Values from experiment

According to lab measurements, CsNiF3 (P63/mmc, 2H perovskite, three-dimensional ordering) has a Néel temperature of 2.65 K.

In the laboratory, FeSn2 (I4/mcm, Cu2Al type) shows a Néel temperature of 380 K.